Measured properties

According to lab measurements, NaI (Tl-activated, 300 K) has a density of 3.67 g/cm³.
In the laboratory, NaBSi3O8 (P-1, reedmergnerite, measured specific gravity) shows a density of 2.78 g/cm³.
In the laboratory, PbGa2S4 (orthorhombic, X-ray density) shows a density of 4.92 g/cm³.
According to lab measurements, Fe3Al2(SiO4)3 (almandine) has a density of 4.2 g/cm³.